Measured properties

| composition | static permittivity, measured |
|---|---|
| CsI (Pm-3m, CsCl structure, 500 Hz to 20 MHz, 300 K) | 6.56 |
| Al2O3 (ceramic, at 9 GHz) | 9.8 |
| Al2SiO5 (kyanite, at 50 Hz) | 5.7 |
| Na0.46K0.04Bi0.5TiO3 (rhombohedral, unpoled, at 1 kHz, along [111], 298 K) | 910 |
| SiC (P63mc, 4H, along c) | 10.2 |
| MgAl2O4 (Fd-3m, spinel) | 7.45 |
| CaGa2S4 (orthorhombic) | 15 |
| MgAl2O4 | 8.2 |